{"formula": "Ba0.98Pb0.02TiO3 (ceramic)", "source": "measured", "static permittivity": 1000}
{"formula": "Ca4SrNb2TiO12 (ceramic, at 3.59 GHz)", "source": "measured", "static permittivity": 52}
{"formula": "Ba2NaNb5O15 (small alternating voltage, along a, 298 K)", "source": "measured", "static permittivity": 242}
{"formula": "BaZn0.2967Ni0.025Ta0.6433Zr0.035O3 (ceramic, perovskite, microwave, about 10 GHz; approximate nominal composition)", "source": "measured", "static permittivity": 29}